formula	piezoelectric coefficient d31 (experimental) [pC/N]
Pb0.95Sr0.05Zr0.53Ti0.47O3 (ceramic, poled)	-101
ZnO (P63mc, wurtzite)	-5.2